Ti (P63/mmc, α (hcp)) by measurement -> unit cell a = 2.96 Å, c = 4.68 Å
CsHg(SCN)3 (monoclinic) by measurement -> unit cell a = 9.54 Å, b = 10.9 Å, c = 19.96 Å